CdS (P63mc, wurtzite) was studied experimentally, and its spin-orbit splitting of the valence band equals 0.063 eV.
ZnSiP2 (I-42d, chalcopyrite, from observed transition splittings, crystal field separated) was studied experimentally, and its spin-orbit splitting of the valence band equals 0.07 eV.
Ge was studied experimentally, and its spin-orbit splitting of the valence band equals 0.295 eV.
GaSb (298 K) was studied experimentally, and its spin-orbit splitting of the valence band equals 0.76 eV.
As measured, ZnTe is found to have a spin-orbit splitting of the valence band of 1 eV.
Ge (10 K) was studied experimentally, and its spin-orbit splitting of the valence band equals 0.297 eV.
As measured, Kr (solid) is found to have a spin-orbit splitting of the valence band of 0.65 eV.
As measured, AgGaS2 (I-42d, 77 K) is found to have a spin-orbit splitting of the valence band of 0 eV.
HgSe (F-43m, zinc blende, at liquid nitrogen or helium temperature) was studied experimentally, and its spin-orbit splitting of the valence band equals 0.5 eV.
As measured, RbBr (77 K) is found to have a spin-orbit splitting of the valence band of 0.5 eV.
As measured, CdSe (cubic) is found to have a spin-orbit splitting of the valence band of 0.41 eV.
As measured, Ge (0 K) is found to have a spin-orbit splitting of the valence band of 0.3 eV.
HgSe (12 K) was studied experimentally, and its spin-orbit splitting of the valence band equals 0.45 eV.
As measured, Ge (4.2 K) is found to have a spin-orbit splitting of the valence band of 0.29 eV.
GaP0.6As0.4 (polycrystal, 1e+17 carriers per cm³, 300 K) was studied experimentally, and its spin-orbit splitting of the valence band equals 0.19 eV.
AgBr was studied experimentally, and its spin-orbit splitting of the valence band equals 0.55 eV.
ZnSe was studied experimentally, and its spin-orbit splitting of the valence band equals 0.4 eV.
As measured, GaP (F-43m, zincblende, 100 to 200 K) is found to have a spin-orbit splitting of the valence band of 0.08 eV.
As measured, CdSnAs2 (300 K) is found to have a spin-orbit splitting of the valence band of 0.5 eV.
GaSb (F-43m, zincblende) was studied experimentally, and its spin-orbit splitting of the valence band equals 0.75 eV.
As measured, Si (Fd-3m, diamond, 10 K) is found to have a spin-orbit splitting of the valence band of 0.045 eV.
Ge (near zone centre) was studied experimentally, and its spin-orbit splitting of the valence band equals 0.28 eV.
NaBr (77 K) was studied experimentally, and its spin-orbit splitting of the valence band equals 0.48 eV.
Ge (Fd-3m, diamond) was studied experimentally, and its spin-orbit splitting of the valence band equals 0.296 eV.
As measured, ZnSe (cubic) is found to have a spin-orbit splitting of the valence band of 0.43 eV.
As measured, Ge (Fd-3m, diamond) is found to have a spin-orbit splitting of the valence band of 0.28 eV.
As measured, GaP0.2As0.8 (polycrystal, 1e+17 carriers per cm³, 300 K) is found to have a spin-orbit splitting of the valence band of 0.28 eV.
CdSnP2 (I-42d, 300 K) was studied experimentally, and its spin-orbit splitting of the valence band equals 0.1 eV.
As measured, InAs (77 K) is found to have a spin-orbit splitting of the valence band of 0.43 eV.